Values from experiment

As measured, LuFeCoO4 (R-3m, (1,1)-type) is found to have a unit cell of a = 3.415 Å.
ErFe4P12 (Im-3, filled skutterudite) was studied experimentally, and its unit cell equals a = 7.783 Å.
As measured, Ba3UMnSe6 (R-3c, K4CdCl6 type) is found to have a unit cell of a = 12.456 Å, c = 14.135 Å.
Sb2S3 (stibnite) was studied experimentally, and its unit cell equals a = 11.22 Å, b = 11.3 Å, c = 3.84 Å.